Reported measurements

Researchers measured Zn (low-temperature limit, calorimetric) and found that its Debye temperature is 329 K.